- DyCo3FeB (2c site, for Fe, 85 K): quadrupole splitting (measured) 1.1 mm/s
- MgC(Ni0.9Fe0.1)3 (MgCNi3 type, for Fe, 4.2 K): quadrupole splitting (measured) 1.08 mm/s
- LiFeSnO4 (P63mc, powder, low-temperature hexagonal form, for Sn, 295 K): quadrupole splitting (measured) 0.639 mm/s
- Co (hexagonal, 57Fe probe at Co site, magnetically split spectrum, for Fe): quadrupole splitting (measured) 0.064 mm/s
- SnTe3O8 (for Te, 80 K): quadrupole splitting (measured) 7.34 mm/s
- Mg0.95Fe0.05SiO3 (perovskite, Fe3+; quenched from 25 GPa, for Fe, 298 K): quadrupole splitting (measured) 0.98 mm/s
- PbSnF4 (for Sn, 80 K): quadrupole splitting (measured) 1.66 mm/s
- Fe0.93O (wüstite, component with 0.86 mm/s isomer shift, for Fe, 298 K): quadrupole splitting (measured) 0.78 mm/s
- Ca2.98Mn0.02Mg0.13Al0.20Ti0.58Fe1.49Si2.60O12 (powder, garnet, Fe3+ at octahedral Y site, for Fe, 298 K): quadrupole splitting (measured) 0.617 mm/s
- IrF6 (73-keV transition of 193Ir, for Ir): quadrupole splitting (measured) 0.42 mm/s
- FeO(OH) (powder, akaganeite (β), doublet D2, Cl-containing, undoped, no urea, for Fe, 298 K): quadrupole splitting (measured) 0.97 mm/s
- Ca0.6Fe1.4Si2O6 (pyroxene, Fe2+ at M2, synthetic, for Fe, 298 K): quadrupole splitting (measured) 1.787 mm/s